Reported measurements

- SrCl2: heat of fusion (measured) 16.1 kJ/mol
- Cs2MoO4 (hexagonal): heat of fusion (measured) 31.8 kJ/mol